Laboratory data

- Cs2CoF6 (Fm-3m, K2PtCl6 type, for Co, 90 K): effective paramagnetic moment (lab-measured) 2.5 μB
- MoBr4 (for Mo, 293 K): effective paramagnetic moment (lab-measured) 1.3 μB
- ErRh4B4 (for Er): effective paramagnetic moment (lab-measured) 9.6 μB
- Tl3Co(NO2)6 (for Co): effective paramagnetic moment (lab-measured) 0.52 μB
- Np3Se5 (for Np): effective paramagnetic moment (lab-measured) 3.2 μB
- CeCd (Pm-3m, CsCl type, sample with excess rare earth, for Ce): effective paramagnetic moment (lab-measured) 2.2 μB
- Sm2O2S (for Sm, 298 K): effective paramagnetic moment (lab-measured) 1.6 μB
- Pd(SO3F)2 (for Pd, 298 K): effective paramagnetic moment (lab-measured) 3.4 μB
- YBa2(Cu0.96Co0.04)3O7 (ceramic, per Co atom, from Curie constant linear in Co content up to 4%, for Co): effective paramagnetic moment (lab-measured) 3.7 μB
- CsPdF3 (for Pd, 82.3 K): effective paramagnetic moment (lab-measured) 1 μB
- Co(NH4)2(SO4)2(H2O)6 (Tutton salt, for Co, along principal axis 3, 84.7 K): effective paramagnetic moment (lab-measured) 4.4 μB
- (NH4)3MoCl6 (for Mo): effective paramagnetic moment (lab-measured) 3.8 μB
- GdCoAl (P63/mmc, C14, for Gd): effective paramagnetic moment (lab-measured) 7.7 μB
- Mn(SO3F)2 (powder, for Mn): effective paramagnetic moment (lab-measured) 5.8 μB
- Tb2O3 (body-centred cubic, for Tb): effective paramagnetic moment (lab-measured) 9.6 μB
- YCo3B2 (P6/mmm, Curie-Weiss fit above about 300 K, for Co): effective paramagnetic moment (lab-measured) 1.3 μB
- Ce2O3 (for Ce): effective paramagnetic moment (lab-measured) 2.6 μB
- Pr2(SO4)3(H2O)8 (fit above 140 K, for Pr): effective paramagnetic moment (lab-measured) 3.6 μB
- Na3RuCl6(H2O)12 (for Ru, 90 K): effective paramagnetic moment (lab-measured) 1.9 μB
- K2Cu(SO4)2(H2O)6 (for Cu, 300 K): effective paramagnetic moment (lab-measured) 1.9 μB
- Si0.9Mn0.1C (polycrystal, 3C, for Mn): effective paramagnetic moment (lab-measured) 0.89 μB
- HoNi1.09Al0.91 (P-62m, Fe2P type, for Ho): effective paramagnetic moment (lab-measured) 11 μB
- Cs2NaTbCl6 (elpasolite, Curie-Weiss fit only above 0.28 K, up to 4.2 K; singlet ground state, origin unclear, for Tb): effective paramagnetic moment (lab-measured) 0.2 μB
- CeIr2Si2 (P-CeIr2Si2, for Ce): effective paramagnetic moment (lab-measured) 1.9 μB
- V2O3 (fit above TN and below 400 K, with constant term, for V, along c): effective paramagnetic moment (lab-measured) 2.3 μB
- K4Mo(CN)7(H2O)2 (for Mo, 298 K): effective paramagnetic moment (lab-measured) 1.8 μB
- NdZnSi (P6/mmm, AlB2 type, for Nd): effective paramagnetic moment (lab-measured) 3.6 μB
- Dy0.8Er0.2Al2 (average over both rare earths): effective paramagnetic moment (lab-measured) 10 μB
- V3O5 (metallic phase above the 430 K transition, Van Vleck term subtracted, for V, 430 to 500 K): effective paramagnetic moment (lab-measured) 2.1 μB
- GdRh2Si2 (for Gd): effective paramagnetic moment (lab-measured) 8.2 μB
- Pr2O3 (for Pr, 293 K): effective paramagnetic moment (lab-measured) 3.5 μB
- GdFeO3 (Pnma, for Gd): effective paramagnetic moment (lab-measured) 8 μB